[measured] NaSmSiO4 (I4/m, tetragonal, I4/m, average over 8-coordinate Sm site, for Sm-O): bond length = 2.51 Å
[measured] Nd0.5Sr0.5MnO3 (short bond, charge-ordered state, for Mn-O, along [-110], 10 K): bond length = 1.881 Å
[measured] UBe13 (Fm-3c, NaZn13 type, shortest Be(II) to Be(II), for Be-Be, 10 K): bond length = 2.23 Å
[measured] Cs2Mo6Se6 (P63/m, Tl2Mo6Se6 type, shortest of the cation-chalcogen distances, for Cs-Se): bond length = 3.614 Å
[measured] RbMnF4(H2O) (Mn to water oxygen, for Mn-O, 1.5 K): bond length = 2.13 Å
[measured] CoSb3 (Im-3, skutterudite, shorter side of pnicogen rectangle, for Sb-Sb): bond length = 2.891 Å
[measured] CsVI3 (for V-I): bond length = 2.78 Å
[measured] Ba2BiInS5 (Cmc21, for In-S, 293 K): bond length = 2.447 Å